Values from experiment

compound, source, unit cell
"Cr2As (P4/nmm, C38)", measured, "a = 3.618 Å, c = 6.35 Å"
PbS2O3, measured, "a = 7.18 Å, b = 6.92 Å, c = 16.116 Å"
"ErNi6.5B3 (cubic, 298 K)", measured, a = 7.735 Å
ZnFe2(SeO3)4 (monoclinic), measured, "a = 8.196 Å, b = 7.997 Å, c = 8.033 Å"
"Ru2Sc1.2 (P63/mmc, C14)", measured, "a = 5.119 Å, c = 8.542 Å"
"RbSH (rhombohedral, hexagonal cell, 298 K)", measured, "a = 5.17 Å, c = 10.33 Å"
Na6Ge2Te6 (monoclinic), measured, "a = 8.899 Å, b = 12.946 Å, c = 8.908 Å"
"Np (P4212, β, tetragonal)", measured, "a = 4.896 Å, c = 3.387 Å"
"Co64V15Si11Al10 (I4/mmm, powder, D0_22, 298 K)", measured, "a = 3.808 Å, c = 6.348 Å"
"Ag6.4Hg0.8SiSe6 (cubic, β-phase)", measured, a = 10.881 Å
"Mg6Al2(OH)16CO3(H2O)4 (R-3m, hydrotalcite)", measured, "a = 6.13 Å, c = 46.15 Å"
Pb4FeSb6S14 (jamesonite), measured, "a = 15.65 Å, b = 19.03 Å, c = 4.03 Å"